Laboratory data

Cr (film, at 550 nm) by measurement -> refractive index 2.5
YVO4 (at 1064 nm, tetragonal, in the basal plane) by measurement -> refractive index 2
MnSO4(H2O)5 (at 589 nm, jokokuite, biaxial crystal) by measurement -> refractive index 1.5
NiGaF5(H2O)7 (at 589 nm) by measurement -> refractive index 1.4
PbF2 (film, near-infrared) by measurement -> refractive index 1.6
HgS (at 633 nm, trigonal (32), along c) by measurement -> refractive index 3.2
InSb (approximate) by measurement -> refractive index 3.9
PbO (at 589 nm, biaxial crystal, middle principal value) by measurement -> refractive index 2.6
Gd2(MoO4)3 (at 457.9 nm, orthorhombic, middle principal value) by measurement -> refractive index 1.9
ZnTe (at 10600 nm, cubic, point group -43m) by measurement -> refractive index 2.7
Mg2(PO4)F (at 589 nm, wagnerite, middle principal value) by measurement -> refractive index 1.6
Ti0.2Si0.8O2 (amorphous, film, at 550 nm, dip-coated sol-gel film) by measurement -> refractive index 1.6
Fe5(PO4)4(OH)2(H2O)2 (at 589 nm, giniite, least principal value) by measurement -> refractive index 1.8
KIO3 (at 589 nm, triclinic, least principal value, 298 K) by measurement -> refractive index 1.7
Cs2SeO4 (at 589 nm, greatest principal value, 298 K) by measurement -> refractive index 1.6
InSb (at 9000 nm, 300 K) by measurement -> refractive index 4
K0.6Li0.4NbO3 (in the basal plane) by measurement -> refractive index 2.3
Rb2SeO4 (at 589 nm, orthorhombic, greatest principal value) by measurement -> refractive index 1.6
BaF2 (infrared window material) by measurement -> refractive index 1.5
K2PtCl4 (at 589 nm, tetragonal, greatest principal value) by measurement -> refractive index 1.7
K2H2P2O6(H2O)2 (at 589 nm, greatest principal value, 298 K) by measurement -> refractive index 1.5
Sr3(AlO3)2 (at 589 nm) by measurement -> refractive index 1.7
Cu (film, at 590.4 nm) by measurement -> refractive index 0.47
K2Sr(SO4)2 (at 589 nm, kalistrontite) by measurement -> refractive index 1.6
NaAlSi3O8 (albite, average index) by measurement -> refractive index 1.5
Mn(ClO4)2(H2O)6 (at 589 nm, middle principal value) by measurement -> refractive index 1.5
Li2Si2O5 (at 589 nm, orthorhombic, least principal value) by measurement -> refractive index 1.5
SrF2 (film, at 2000 nm) by measurement -> refractive index 1.4
H10K2Al6(PO4)10(H2O)15 (at 589 nm, least principal value) by measurement -> refractive index 1.5
KAlSi3O8 (at 589 nm, orthoclase, least principal value) by measurement -> refractive index 1.5
Na2SO4 (orthorhombic) by measurement -> refractive index 1.5
Ni(OH)2 (at 589 nm, along c) by measurement -> refractive index 1.8